Values from experiment

By experiment, one obtains for AlN (zinc-blende) a band gap of 5.3 eV.

By experiment, one obtains for CdSe (P63mc, wurtzite) a band gap of 1.8 eV.

Measurements on CdTe (F-43m, zincblende, 2 K) yield a band gap of 1.6 eV.

By experiment, one obtains for CuInSe2 (film, chalcopyrite, direct, evaporated film) a band gap of 1.0 eV.

Measurements on Al0.68In0.32As (at direct-indirect crossover composition) yield a band gap of 2.0 eV.

By experiment, one obtains for CdTe (F-43m, zincblende, 298 K) a band gap of 1.4 eV.

By experiment, one obtains for InP (direct, unstrained) a band gap of 1.4 eV.

By experiment, one obtains for Si (indirect, 220 K) a band gap of 1.1 eV.

Measurements on NdVO4 (P21/c, monazite, metastable, recovered after decompression, optical absorption, 298 K) yield a band gap of 3.3 eV.

Measurements on Pb13CuSb7S24 (meneghinite) yield a band gap of 1.4 eV.

Measurements on GaN (direct, Γ point, cubic form implied by X and L points) yield a band gap of 3.3 eV.

By experiment, one obtains for TlAsS2 (lorandite) a band gap of 1.8 eV.